By experiment, one obtains for Mn1.03Co0.019Fe1.94O4 (295 K) a magnetic anisotropy constant of -0.00222 MJ/m³. Measurements on CoFe2O4 (Fd-3m, film, spinel, PLD film on CoCr2O4-buffered substrate) yield a magnetic anisotropy constant of 0.43 MJ/m³. Measurements on Fe0.3Co0.7 (K1; composition in %, 293 K) yield a magnetic anisotropy constant of -0.0433 MJ/m³. By experiment, one obtains for BaFe12O19 (K1) a magnetic anisotropy constant of 0.3 MJ/m³. By experiment, one obtains for Co0.15Fe2.85O4 (Fd-3m, powder, inverse spinel) a magnetic anisotropy constant of 0.1 MJ/m³. Measurements on FeS (NiAs type) yield a magnetic anisotropy constant of 0.01 MJ/m³. By experiment, one obtains for Ni0.5Zn0.5Fe2O4 (Fd-3m, spinel) a magnetic anisotropy constant of -0.003 MJ/m³. By experiment, one obtains for Lu2Fe14B a magnetic anisotropy constant of 1.5 MJ/m³.